## Yb4As3 (I-43d, powder, anti-Th3P4 type)
Measured results
unit cell: a = 8.791 Å

## LiNi0.5Mn0.5O2 (LiFeO2 type (NaCl superstructure or random))
Measured results
unit cell: a = 4.137 Å

## Ca(Mg0.5W0.5)O3 ((NH4)3FeF6 type)
Measured results
unit cell: a = 7.7 Å

## GaTa4Se8 (F-43m, polycrystal, cubic lacunar spinel, 298 K)
Measured results
unit cell: a = 10.385 Å

## Sr8Al10Ga6Si30 (I-43m, powder, type VIII clathrate, 298 K)
Measured results
unit cell: a = 10.444 Å

## PbMo6S6O2
Measured results
unit cell: a = 9.14 Å, c = 11.5 Å

## KH2PO4 (orthorhombic, point group mm2, low-temperature phase, below 122 K)
Measured results
unit cell: a = 10.44 Å, b = 10.53 Å, c = 6.9 Å

## MoC (α, fcc)
Measured results
unit cell: a = 4.27 Å

## I (orthorhombic, 298 K)
Measured results
unit cell: a = 4.792 Å, b = 7.271 Å, c = 9.773 Å

## NaNiO2 (monoclinic low-temperature form)
Measured results
unit cell: a = 5.33 Å, b = 2.86 Å, c = 5.59 Å

## Cr (bcc, 293 K)
Measured results
unit cell: a = 2.885 Å

## ZrSi (FeB type (B27))
Measured results
unit cell: a = 6.982 Å, b = 3.786 Å, c = 5.302 Å

## Cd5(AsO4)3Br (P63/m, apatite)
Measured results
unit cell: a = 10.1 Å, c = 6.519 Å

## V16N1.5 (P42/mnm, tetragonal)
Measured results
unit cell: a = 8.801 Å, c = 2.985 Å

## PbGa2S4 (orthorhombic)
Measured results
unit cell: a = 20.712 Å

## Yb0.9Ir4Sb10.2Sn1.8 (Im-3, filled skutterudite)
Measured results
unit cell: a = 9.278 Å

## LaCo4B (P6/mmm, CeCo4B type, 298 K)
Measured results
unit cell: a = 5.172 Å

## Y0.95Tb0.05Ta0.8Nb0.2O4 (powder, M' monoclinic)
Measured results
unit cell: a = 5.301 Å, b = 5.45 Å, c = 5.112 Å

## Pt (fcc)
Measured results
unit cell: a = 3.916 Å

## Ga41V8 (R-3, hexagonal axes)
Measured results
unit cell: a = 13.938 Å, c = 14.892 Å

## GdB6 (Pm-3m, CaB6 type)
Measured results
unit cell: a = 4.112 Å

## ZrO2 (P42/nmc, powder, tetragonal)
Measured results
unit cell: a = 3.599 Å, c = 5.193 Å

## Al5Ir (decagonal quasicrystal, period along tenfold axis, rounded, along c)
Measured results
unit cell: c = 16 Å

## BaNa0.25Ta0.75O3 (perovskite, pseudocubic subcell, cube root of volume per formula unit)
Measured results
unit cell: a = 4.137 Å